Laboratory data

In the laboratory, CaCO3 (powder, aragonite, precipitated at 50 C, no additive) shows a unit cell of a = 4.963 Å, b = 7.953 Å, c = 5.758 Å.
In the laboratory, Fe1.6SiO4 (laihunite) shows a unit cell of a = 4.805 Å, b = 10.189 Å, c = 17.403 Å.
According to lab measurements, PbIn6Te10 (rhombohedral) has a unit cell of c = 18.61 Å.
According to lab measurements, La0.7Sr0.3MnO3 (pseudocubic perovskite, pseudocubic cell, bulk) has a unit cell of a = 3.87 Å.
In the laboratory, NbSn2 shows a unit cell of a = 9.852 Å, b = 5.645 Å, c = 19.126 Å.
In the laboratory, CaC2 (I4/mmm, CaC2 type, tetragonal) shows a unit cell of c = 6.38 Å.
In the laboratory, Zn2SiO4 (R-3, willemite (phenacite type), 298 K) shows a unit cell of a = 13.94 Å, c = 9.309 Å.
In the laboratory, Ce (β, close-packed hexagonal, 298 K) shows a unit cell of a = 3.66 Å.
According to lab measurements, H5O2BF4 (173 K) has a unit cell of a = 6.584 Å, b = 9.725 Å, c = 7.084 Å.
In the laboratory, K3MoF6 (Fm-3m, (NH4)3FeF6 type) shows a unit cell of a = 8.784 Å.
In the laboratory, Cd2P6O17 (P21/n setting, unique axis c, gamma 111.22 deg) shows a unit cell of a = 7.566 Å, b = 5.486 Å, c = 18.082 Å.
According to lab measurements, MgNi2 (P63/mmc, C36) has a unit cell of a = 4.807 Å, c = 15.77 Å.